Measured properties

NiBr2 by measurement -> heat of fusion 54 kJ/mol
H2SO4 (monoclinic) by measurement -> heat of fusion 11 kJ/mol
PbBr2 by measurement -> heat of fusion 19 kJ/mol
SO2 (Aea2) by measurement -> heat of fusion 7.4 kJ/mol
LiH by measurement -> heat of fusion 23 kJ/mol
CeBr3 by measurement -> heat of fusion 52 kJ/mol
CaCl2 by measurement -> heat of fusion 28 kJ/mol
Hg (solid) by measurement -> heat of fusion 2.3 kJ/mol
Fe by measurement -> heat of fusion 14 kJ/mol
Gd (P63/mmc, hcp) by measurement -> heat of fusion 9.8 kJ/mol
Nd (cubic) by measurement -> heat of fusion 7.1 kJ/mol
Ag2S by measurement -> heat of fusion 7.9 kJ/mol
WO3 by measurement -> heat of fusion 73 kJ/mol
SbF3 (orthorhombic) by measurement -> heat of fusion 21 kJ/mol
Bi2S3 by measurement -> heat of fusion 78 kJ/mol
Al by measurement -> heat of fusion 11 kJ/mol